Measured properties

By experiment, one obtains for GaAs (F-43m, zincblende, direct, 77 K) a band gap of 1.51 eV.

Measurements on ZnSnAs2 (sphalerite, high-temperature form, approximate, 298 K) yield a band gap of 0.7 eV.

By experiment, one obtains for PbTe (cubic, direct, 300 K) a band gap of 0.32 eV.

By experiment, one obtains for InN (film, direct, approximate) a band gap of 0.7 eV.

By experiment, one obtains for AlSb (F-43m, zincblende) a band gap of 1.63 eV.

Measurements on Mg3Sb2 (0 K) yield a band gap of 0.82 eV.

By experiment, one obtains for GaAs (direct, approximate value) a band gap of 1.42 eV.

By experiment, one obtains for ZnS (corrected for probable temperature dependence of mobility, intrinsic conductivity) a band gap of 3.67 eV.

Measurements on Cu3V2O8 (n-type, approximate) yield a band gap of 2.0 eV.

By experiment, one obtains for AgI (γ) a band gap of 2.85 eV.

By experiment, one obtains for In0.83Al0.17N (P63mc, film, wurtzite, corrected to zero carrier density (Burstein-Moss shift and renormalization), spectroscopic ellipsometry, 298 K) a band gap of 1.14 eV.

Measurements on In2Te3 (lightly doped, 300 K) yield a band gap of 1.0 eV.

By experiment, one obtains for GaN (F-43m, film, zincblende, approximate, 15N-enriched, unintentionally n-type, photoluminescence) a band gap of 3.3 eV.

By experiment, one obtains for CdTe (zincblende, direct, 300 K) a band gap of 1.56 eV.

By experiment, one obtains for SrSnO3 (Pnma, orthorhombic perovskite, indirect) a band gap of 4.27 eV.

Measurements on ZnS (cubic) yield a band gap of 3.7 eV.